Reported measurements

When Si2Te3 (hexagonal) is measured, the band gap is 1.9 eV.
Researchers measured Te2I (thermal gap from conductivity, electrical conductivity vs temperature) and found that its band gap is 0.7 eV.